Measured properties

When Pt (Fm-3m, fcc) is measured, the unit cell is a = 3.92 Å.